Laboratory data

[experimental] Ag0.2972Pd0.7028 (400 K): resistivity = 41.7 μΩ cm
[experimental] Ag0.99Mn0.01 (77 K): resistivity = 2.7 μΩ cm
[experimental] Ni0.955Co0.045: resistivity = 10.5 μΩ cm
[experimental] Ta (2800 K): resistivity = 102.9 μΩ cm
[experimental] LuGa3 (Pm-3m, AuCu3 type, 300 K): resistivity = 11.2 μΩ cm
[experimental] Mg (P63/mmc, hcp, along a, 293 K): resistivity = 4.48 μΩ cm
[experimental] Mo (heading says room temperature, text says near 0 C): resistivity = 5.03 μΩ cm
[experimental] Ta (273 K): resistivity = 13.6 μΩ cm
[experimental] Pt (ideal resistivity, impurity part subtracted, average of several measurements, 273.15 K): resistivity = 9.82 μΩ cm
[experimental] In (tetragonal, in the basal plane, 298 K): resistivity = 8.3 μΩ cm
[experimental] Cu0.4802Ni0.5198 (293 K): resistivity = 50.05 μΩ cm
[experimental] Al (77 K): resistivity = 0.3 μΩ cm